formula, source, saturation moment per atom [μB]
"Pr2Fe4Co10B (magnetization at 20 kOe, 77 K)", measured, 1.6
"LaTiO3 (polycrystal, weak ferromagnet, approximate value, 4.2 K)", measured, 0.0014
"Mn2CoAl (F-43m, film, inverse Heusler, bulk-like polycrystalline, 5 K)", measured, 0.5
"Co (Fm-3m, fcc, 0 K)", measured, 1.8
"Mn2VGa (Fm-3m, L21, at 4.2 or 5 K)", measured, 0.47
"Gd2Co14B (powder, 4.2 K)", measured, 0.31
"SrFe12O19 (M-type hexagonal ferrite, per formula unit, at 0 K, 0 K)", measured, 0.63
"HgCr2Se4 (Fd-3m, spinel, 4 K)", measured, 0.77
Fe0.48Rh0.52 (ferromagnetic phase above the AF-F transition), measured, 1.9
Cu0.5Zn0.5Fe2O4, measured, 0.67
CeRh3B2 (ground state), measured, 0.063
Mn4N, measured, 0.2
"Zn0.98Co0.02O (film, approximate, printed per Co, only about 15% of Co ions ferromagnetic)", measured, 0.005
"MnSi (helimagnet, field-induced ferromagnetic state, 1.4 K)", measured, 0.2
"Y2Co17 (P63/mmc, Th2Ni17 type, 4.2 K)", measured, 1.5
"CdCr2Se4 (extrapolated to 0 K, 0 K)", measured, 0.86
NaMnCrF6 (4.2 K), measured, 0.67
Fe0.406Ni0.594, measured, 1.5
"Li0.5Fe0.8Cr1.7O4 (spinel, 0 K)", measured, 0.031
Ni0.9Zn0.1Fe2O4 (spinel), measured, 0.41
"MnCo0.99Zr0.01Ge (P63/mmc, hexagonal Ni2In-type, 5 K)", measured, 0.96
"CdCr2Se4 (Fd-3m, spinel)", measured, 0.85
Ni0.937Ta0.063, measured, 0.28
Li0.5Fe1.5CrO4 (spinel), measured, 0.12
"Fe2O3 (maghemite, 273 K)", measured, 0.44
"La12Fe57.5As41 (per Fe, spontaneous, ground state, field parallel to ac plane)", measured, 0.088
"Mn4N (ε, 77 K)", measured, 0.23
"Sr1.85Eu0.15FeMoO6 (I4/m, polycrystal, tetragonal double perovskite, 100 K)", measured, 0.28
Fe0.93Ru0.07 (0 K), measured, 2.2
"Y3Fe4.6Si0.4O12 (garnet, nominal composition, sample is cation-deficient, 0 K)", measured, 0.16
"Gd3Fe5O12 (garnet, 0 K)", measured, 0.8
"CoFe2O4 (film, spinel, 180 nm continuous film, along c, 300 K)", measured, 0.27